In the laboratory, Ti0.97Mo0.03 (α″ martensite (orthorhombic), after quenching and high-pressure soaking) shows a unit cell of a = 3.007 Å, c = 4.65 Å.